| formula | activation energy of diffusion [kJ/mol], measured |
|---|---|
| Ti0.984Co0.016 (for Ti) | 145.3 |
| AuCd (for Au, 573 to 863 K) | 116.8 |
| Mg (for Mg, in the basal plane, 741 to 908 K) | 136.1 |
| Fe2O3 (representative literature value, for Fe) | 413 |
| BeO (for Be, 1423 to 2073 K) | 261.7 |
| Fe (Fm-3m, polycrystal, γ, for Cr, 1233 to 1669 K) | 291.8 |
| CdTe (for Au, 600 to 1000 K) | 193 |
| Fe (Fm-3m, γ (fcc), for N) | 168.4 |
| RbCl (for Rb, 840 to 970 K) | 193 |
| Be (for Be, in the basal plane, 800 to 1300 K) | 158 |
| SiO2 (amorphous, vitreous, molecular diffusion, for D = D0 T exp(-Q/RT), for Ne) | 37 |
| W (for Mo, 2273 to 2673 K) | 506.6 |